## Ni (from data between half the Debye temperature and the Debye temperature, calorimetric)
Experimental results
Debye temperature: 390 K

## Al (low-temperature limit, calorimetric)
Experimental results
Debye temperature: 428 K

## Gd (P63/mmc, hcp, calorimetric)
Experimental results
Debye temperature: 155 K

## PbMoO4 (I41/a, scheelite, from elastic constants, elastic)
Experimental results
Debye temperature: 190 K